Values from experiment

Au (at 10000 nm, band 9-11 um, 298 K) by measurement -> reflectance 97.7 %
Ag3Mn2Pb4Sb7As4S24 (P21/c, at 471.1 nm, oyonite, Rmin of bireflectant section) by measurement -> reflectance 33.9 %
GaSb (at 206.6 nm, 300 K) by measurement -> reflectance 61 %
Cu (film, at 220 nm, fresh vacuum-evaporated surface) by measurement -> reflectance 40.4 %
CoAsS (at 589 nm, cobaltite) by measurement -> reflectance 51.9 %
SiO2 (quartz, visible light) by measurement -> reflectance 4 %
RhNiAs (P4/nmm, at 470 nm, zaccariniite, Cu2Sb type, R2, natural grain) by measurement -> reflectance 52.6 %
Au (film, at 650 nm, freshly evaporated mirror coating, 293 K) by measurement -> reflectance 92 %
Ge (at 500 nm, mainly polished surfaces, 298 K) by measurement -> reflectance 49 %
Ag4SeS (aguilarite, mean, green light, in air, natural mineral) by measurement -> reflectance 35 %
Ni (at 2000 nm, polished surface, 298 K) by measurement -> reflectance 79 %
Bi (at 700 nm, polished surface, 293 K) by measurement -> reflectance 70 %
Se (P3121, at 400 nm, trigonal, R2, maximum of anisotropic section) by measurement -> reflectance 38.4 %
FeS2 (Pa-3, pyrite, in air) by measurement -> reflectance 53.6 %
InSb (F-43m, at 2070 nm, zincblende) by measurement -> reflectance 36.4 %
Pb4FeSb6S14 (jamesonite, green light, mean over orientations) by measurement -> reflectance 39 %
MnO2 (Pnma, at 548 nm, ramsdellite, minimum over polarisation directions, in air) by measurement -> reflectance 11.7 %
FeAsS (P21/c, arsenopyrite, red light, greatest principal value) by measurement -> reflectance 50.74 %
MnO(OH) (at 550 nm, manganite, least principal value) by measurement -> reflectance 14.8 %
Ti (at 400 nm, 25 deg incidence, bright metal surface, 298 K) by measurement -> reflectance 41 %
Ag (film, at 1060 nm, evaporated film, 298 K) by measurement -> reflectance 99 %
Sb2S2O (at 580 nm, kermesite, R2, maximum of bireflectance pair) by measurement -> reflectance 29.4 %
CoAsS (Pa-3, cobaltite, green light) by measurement -> reflectance 52 %
CuNiSbS3 (P212121, at 700 nm, lapieite, R1, polished section) by measurement -> reflectance 37.8 %